Values from experiment

## Pd (0 K)
Experimental results
shear modulus: 51 GPa

## Cr (bcc)
Experimental results
shear modulus: 117 GPa

## U (polycrystal, averaged literature data, extrapolated to 0 K with empirical linear temperature law, 0 K)
Experimental results
shear modulus: 83 GPa

## Pd (Fm-3m, fcc (A1))
Experimental results
shear modulus: 43 GPa

## Zn (hcp)
Experimental results
shear modulus: 37 GPa

## C (Fd-3m, diamond, Voigt average of single-crystal constants)
Experimental results
shear modulus: 536 GPa

## Eu (Im-3m, bcc, 300 K)
Experimental results
shear modulus: 7.9 GPa

## Pt
Experimental results
shear modulus: 64 GPa

## SiC (ceramic, typical value, density 2.85 g/cm3, not fully dense)
Experimental results
shear modulus: 190 GPa

## MgF2 (tetragonal)
Experimental results
shear modulus: 55 GPa

## SiO2 (amorphous, 293 K)
Experimental results
shear modulus: 32 GPa

## ZnS (F-43m, sphalerite)
Experimental results
shear modulus: 32 GPa

## Mg2SiO4 (forsterite)
Experimental results
shear modulus: 80 GPa

## SnSe (α)
Experimental results
shear modulus: 16 GPa

## Ni (Fm-3m, fcc)
Experimental results
shear modulus: 78 GPa

## Al (polycrystal, fcc)
Experimental results
shear modulus: 26 GPa

## SiO2 (α-quartz, adiabatic, Hill average from single-crystal elastic constants, 293 K)
Experimental results
shear modulus: 44 GPa

## ZnO (P63mc, wurtzite, Voigt average from measured single-crystal stiffnesses)
Experimental results
shear modulus: 43 GPa

## Mg2SiO4 (wadsleyite, hydrous with 0.84 wt% H2O, 298 K)
Experimental results
shear modulus: 105 GPa

## Fe (99.9% Fe, 298 K)
Experimental results
shear modulus: 80 GPa

## Al2O3 (polycrystal, 298 K)
Experimental results
shear modulus: 163 GPa

## Ca (Fm-3m, fcc)
Experimental results
shear modulus: 7.5 GPa

## Pb
Experimental results
shear modulus: 5.4 GPa

## Fe
Experimental results
shear modulus: 82 GPa

## Al2O3 (ceramic, spark plasma sintered, about 99% dense)
Experimental results
shear modulus: 153 GPa

## Al2O3 (corundum, Voigt-Reuss-Hill average, 298 K)
Experimental results
shear modulus: 162 GPa

## Fe (average value for common material)
Experimental results
shear modulus: 80 GPa

## Cu0.581Ni0.419 (polycrystal, constantan, drawn, 291 K)
Experimental results
shear modulus: 61 GPa

## Fe (chemically pure)
Experimental results
shear modulus: 84 GPa

## B2O3 (amorphous, solid-like (unrelaxed) modulus of the glass)
Experimental results
shear modulus: 6.4 GPa

## V
Experimental results
shear modulus: 47 GPa

## Bi (0 K)
Experimental results
shear modulus: 16 GPa